Measured properties

By experiment, one obtains for MgO (isotropic-solid value) a Poisson's ratio of 0.173. Measurements on YbAs (Fm-3m, NaCl structure, derived from measured C11 and C12, along [001]) yield a Poisson's ratio of 0.37. Measurements on Mo yield a Poisson's ratio of 0.32. By experiment, one obtains for MgF2 (polycrystal, hot pressed, 293 K) a Poisson's ratio of 0.271. By experiment, one obtains for W (polycrystal, wrought, value given for metal and its alloys, 298 K) a Poisson's ratio of 0.27. Measurements on MgCO3 (R-3c, calcite type, Hill average of single-crystal stiffnesses, 298 K) yield a Poisson's ratio of 0.251. By experiment, one obtains for Ce0.9Fe3.5Co0.5Sb12 (polycrystal, skutterudite, CGSR and wet-milled powder) a Poisson's ratio of 0.242. Measurements on Hf (97.0 wt% Hf, 2.8 wt% Zr) yield a Poisson's ratio of 0.3. By experiment, one obtains for U (orthorhombic) a Poisson's ratio of 0.245. Measurements on CoCrFeMnNi (polycrystal) yield a Poisson's ratio of 0.26. By experiment, one obtains for Al2O3 (corundum) a Poisson's ratio of 0.22. By experiment, one obtains for CaCO3 (calcite) a Poisson's ratio of 0.2821. Measurements on RbF (Fm-3m, rock salt, Hill average from single-crystal constants, 300 K) yield a Poisson's ratio of 0.303. Measurements on Au yield a Poisson's ratio of 0.417. By experiment, one obtains for Ho a Poisson's ratio of 0.237. Measurements on ZrO2 (ceramic, hot isostatically pressed engineering zirconia) yield a Poisson's ratio of 0.31. Measurements on Mo (Im-3m, bcc, 298 K) yield a Poisson's ratio of 0.293. By experiment, one obtains for Al a Poisson's ratio of 0.331. By experiment, one obtains for NaAlSiO4 (nepheline, natural mineral, Southeast Tuva) a Poisson's ratio of 0.24. By experiment, one obtains for Y2O3 (polycrystal, cubic) a Poisson's ratio of 0.29. By experiment, one obtains for Be (polycrystal) a Poisson's ratio of 0.048. Measurements on SiO2 (amorphous, fused silica, 293 K) yield a Poisson's ratio of 0.164. Measurements on Mg65Cu25Gd10 (amorphous) yield a Poisson's ratio of 0.313. By experiment, one obtains for Ni3Al (polycrystal, 298 K) a Poisson's ratio of 0.305.